Measured properties

formula & method & quadrupole splitting [mm/s] \\
\hline
AgFeO2 (temperature unspecified within 4.2-300 K, for Fe) & experiment & 0.8 \\
FeNiF5(H2O)7 (for Fe, 80 K) & experiment & 0.53 \\
Th7Fe3 (P63mc, for Fe) & experiment & 0.5 \\
Fe2B (polycrystal, bct, nanocrystalline phase in crystallized Fe78Si9B13, magnetically split spectrum, for Fe) & experiment & 0.022 \\
Fe3(PO4)2(H2O)4 (Fe site 2, for Fe, 4.2 K) & experiment & 2.6 \\
CaFe3Si2O8(OH) (ilvaite, Fe(II) on A site, for Fe, 190 K) & experiment & 2.5 \\
FeO (powder, wüstite, minor phase, uncertainty 0.29, for Fe, 298 K) & experiment & 0.68 \\
Sr0.7Nd0.3Fe10.7Co0.3O19 (P63/mmc, powder, magnetoplumbite, 12k site, nominal Fe-deficient composition, for Fe, 298 K) & experiment & 0.39 \\
FeBr2(H2O)4 (for Fe, 298 K) & experiment & 2.8 \\
Fe2Si2O6 (Pbca, orthoferrosilite, M1 site, for Fe, 77 K) & experiment & 3.2 \\
FeOCl (for Fe, 300 K) & experiment & 0.92 \\
Fe4.2Co0.1Ni4.7S8 (pentlandite, tetrahedral site, for Fe, 298 K) & experiment & 0.32 \\